{"formula": "Bi2Te2Se (kawazulite)", "source": "experimental", "unit cell": "c = 29.66 Å"}
{"formula": "AgI (F-43m, zinc blende)", "source": "experimental", "unit cell": "a = 6.49 Å"}
{"formula": "Fe9S11 (smythite)", "source": "experimental", "unit cell": "a = 3.47 Å, c = 34.5 Å"}
{"formula": "CaTiO3 (ceramic, orthorhombic perovskite)", "source": "experimental", "unit cell": "a = 5.44 Å, b = 7.64 Å, c = 5.38 Å"}
{"formula": "LiTb(SO4)2 (P42/mnm, powder, β)", "source": "experimental", "unit cell": "a = 7.61 Å, c = 5.53 Å"}
{"formula": "Co1.8Zn0.2TiO4 (Fd-3m, ceramic, spinel)", "source": "experimental", "unit cell": "a = 8.45 Å"}
{"formula": "AgAl (precipitate in Al matrix)", "source": "experimental", "unit cell": "a = 2.88 Å, c = 27.35 Å"}
{"formula": "Sr2SnS4 (orthorhombic, larger orthorhombic cell)", "source": "experimental", "unit cell": "a = 15.9 Å, b = 8.3 Å, c = 11.62 Å"}
{"formula": "CuCrMnO4 (spinel)", "source": "experimental", "unit cell": "a = 8.31 Å"}
{"formula": "ZrOsP (P-62m, ordered Fe2P type)", "source": "experimental", "unit cell": "a = 6.46 Å, c = 3.84 Å"}
{"formula": "Cs (Im-3m, bcc, 5 K)", "source": "experimental", "unit cell": "a = 6.04 Å"}
{"formula": "HoB12 (Fm-3m, UB12 type)", "source": "experimental", "unit cell": "a = 7.5 Å"}